Table 3. Bandgap of some solids
Material	E_g (eV)
DyMo6Se8	0
NaAl(MoO4)2	4.5
Bi2Mo2O9	3.1
CdMo6S8	0